Experimental results

[lab-measured] YF3: formation enthalpy = -1770.8 kJ/mol
[lab-measured] MgCO3 (298 K): formation enthalpy = -1097 kJ/mol
[lab-measured] Na2O (298 K): formation enthalpy = -418 kJ/mol
[lab-measured] Mg2TiO4 (298 K): formation enthalpy = -2165 kJ/mol
[lab-measured] CaO (298 K): formation enthalpy = -634.9 kJ/mol
[lab-measured] Bi2Te2Se: formation enthalpy = -112 kJ/mol
[lab-measured] CaAl2Si2O8 (298 K): formation enthalpy = -4236.1 kJ/mol
[lab-measured] Sb4O6 (cubic, 298 K): formation enthalpy = -1423.2 kJ/mol
[lab-measured] HgBr2 (298 K): formation enthalpy = -169.5 kJ/mol
[lab-measured] TaBr5 (298 K): formation enthalpy = -602.9 kJ/mol
[lab-measured] Gd2O3 (monoclinic, 298 K): formation enthalpy = -1819.6 kJ/mol
[lab-measured] Nd(NO3)3(H2O)6 (hexahydrate): formation enthalpy = -3071.2 kJ/mol
[lab-measured] ZnCl2 (298 K): formation enthalpy = -414.2 kJ/mol
[lab-measured] NiS2 (298 K): formation enthalpy = -133.89 kJ/mol
[lab-measured] VOPO4 (298 K): formation enthalpy = -1658.5 kJ/mol
[lab-measured] Cs2CO3 (298 K): formation enthalpy = -1119 kJ/mol
[lab-measured] ZrC (Fm-3m, rock-salt, 298 K): formation enthalpy = -184.5 kJ/mol
[lab-measured] NdS (298 K): formation enthalpy = -464 kJ/mol
[lab-measured] AlI3 (298 K): formation enthalpy = -310 kJ/mol
[lab-measured] CoF3 (hexagonal, 298 K): formation enthalpy = -789.9 kJ/mol
[lab-measured] ZrSi2 (298 K): formation enthalpy = -159 kJ/mol
[lab-measured] La2(SeO3)3 (298.15 K): formation enthalpy = -2852.2 kJ/mol
[lab-measured] CaO (cubic, 298 K): formation enthalpy = -635.1 kJ/mol
[lab-measured] Na2SO4 (I): formation enthalpy = -1381.1 kJ/mol
[lab-measured] SrBr2 (298.15 K): formation enthalpy = -718 kJ/mol
[lab-measured] Rb2O2 (298 K): formation enthalpy = -478.66 kJ/mol
[lab-measured] B2O3 (amorphous, vitreous, 298 K): formation enthalpy = -1252.2 kJ/mol
[lab-measured] Na2SO3 (298 K): formation enthalpy = -1100.8 kJ/mol
[lab-measured] U3O8 (298.15 K): formation enthalpy = -3570 kJ/mol
[lab-measured] LuI3 (298 K): formation enthalpy = -556.5 kJ/mol
[lab-measured] Na2Cr2O7 (298 K): formation enthalpy = -1967 kJ/mol
[lab-measured] K3PO4 (298.15 K): formation enthalpy = -1988.2 kJ/mol